Values from experiment

- Nb (Im-3m, bcc, for Nb, 1354 to 2690 K): diffusion prefactor D0 (measured) 0.524 cm²/s
- Si (interstitial Ni, for Ni, 938 to 1158 K): diffusion prefactor D0 (measured) 0.000169 cm²/s
- Zr (for T, 422 to 513 K): diffusion prefactor D0 (measured) 0.00153 cm²/s
- Al (for Na, 463 to 543 K): diffusion prefactor D0 (measured) 0.0003 cm²/s
- Mg (hcp, for Mg, in the basal plane, 775 to 906 K): diffusion prefactor D0 (measured) 1.75 cm²/s
- InSb (for Zn, 635 to 781 K): diffusion prefactor D0 (measured) 0.5 cm²/s
- Ni (fcc, for Ni): diffusion prefactor D0 (measured) 1.3 cm²/s
- Pd80Si20 (amorphous, for Li): diffusion prefactor D0 (measured) 1e+14 cm²/s
- Fe3Al (A2/B2, approximate composition, for Mn): diffusion prefactor D0 (measured) 11 cm²/s
- Mo0.3Ti0.7 (polycrystal, for U, 1173 to 1673 K): diffusion prefactor D0 (measured) 33 cm²/s
- InAs (for Au): diffusion prefactor D0 (measured) 0.00058 cm²/s
- CsCl (vacancies plus vacancy pairs, for Cs, 633 to 733 K): diffusion prefactor D0 (measured) 1.1 cm²/s
- ZrSiO4 (I41/amd, zircon, 3He, implanted, for He, along c): diffusion prefactor D0 (measured) 0.17 cm²/s
- Al (for Al): diffusion prefactor D0 (measured) 1.71 cm²/s
- SiO2 (amorphous, film, Ga2O3 vapour source, H2+H2O, for Ga, 1073 to 1173 K): diffusion prefactor D0 (measured) 0.73 cm²/s
- SiO2 (amorphous, vitreous silica, 22Na tracer, Infrasil fused quartz, for Na, 443 to 523 K): diffusion prefactor D0 (measured) 2.13 cm²/s